Values from experiment

In the laboratory, NaCaB5O6(OH)6(H2O)5 (at 589 nm, ulexite, anisotropic crystal) shows a refractive index of 1.5.
In the laboratory, NaMg2CrSi3O10 (at 589 nm, krinovite, biaxial crystal) shows a refractive index of 1.725.
According to lab measurements, Pb5(VO4)3Cl (P63/m, at 589 nm, vanadinite, in the basal plane) has a refractive index of 2.358.
According to lab measurements, CeCO3F (at 589 nm, bastnaesite, natural mineral, Ce partly replaced by other rare earths, in the basal plane) has a refractive index of 1.718.
According to lab measurements, PbZnSiO4 (Pna21, at 589 nm, larsenite, least principal value) has a refractive index of 1.92.
According to lab measurements, KMgSO4Cl(H2O)2.75 (C2/m, at 589 nm, kainite, greatest principal value) has a refractive index of 1.516.
In the laboratory, Si (at the band-gap energy) shows a refractive index of 3.6.
In the laboratory, SiN1.33 (amorphous, film) shows a refractive index of 2.
In the laboratory, CsI (undoped) shows a refractive index of 1.788.
According to lab measurements, BaMg2LiAl3(SiO3)4(OH)8 (at 589 nm, balipholite, least principal value) has a refractive index of 1.581.
In the laboratory, KCa4FSi8O20(H2O)8 (apophyllite, Tl light, sample isotropic in Na light, in the basal plane) shows a refractive index of 1.5438.
In the laboratory, NH4Sm(SeO4)2 (at 589 nm, middle principal value) shows a refractive index of 1.696.